Measured properties

W (Im-3m, bcc) by measurement -> shear modulus 151.4 GPa
Cu (polycrystal, 293 K) by measurement -> shear modulus 48 GPa
B by measurement -> shear modulus 179.2 GPa
Cu (approximate value) by measurement -> shear modulus 44 GPa
Al2O3 (ceramic, average over several tests, density 3.9 g/cm3) by measurement -> shear modulus 152 GPa
KBr (geometric mean [C44(C11-C12)/2]^1/2 from single-crystal stiffnesses) by measurement -> shear modulus 8.43 GPa
Pt (Fm-3m, (111) face, fcc, single-crystal shear modulus for slip in the {111} plane, not polycrystal average) by measurement -> shear modulus 57.5 GPa
CsI (Pm-3m, CsCl type, Hill average of measured single-crystal constants, 298 K) by measurement -> shear modulus 7.24 GPa
BeO (ceramic, 99.5% beryllia, specific gravity 2.90) by measurement -> shear modulus 138 GPa
Mg2GeO4 (Fd-3m, spinel, 298 K) by measurement -> shear modulus 110 GPa
ZrN (Fm-3m, cubic rocksalt) by measurement -> shear modulus 157 GPa
BaF2 (Hill average of single-crystal elastic constants, 295 K) by measurement -> shear modulus 25.2 GPa